Measurements on Gd0.98Ho0.01Lu0.01 (hexagonal, extrapolated to 0 K with Bloch T^3/2 law, 0 K) yield a saturation moment per atom of 7 μB.

Measurements on PbFe12O19 (magnetoplumbite) yield a saturation moment per atom of 0.62 μB.